formula	melting point (lab-measured) [K]
CoTi	1598
Y2O3 (cubic)	2673
Pb2SiO4 (β)	1018
AgGaTe2	950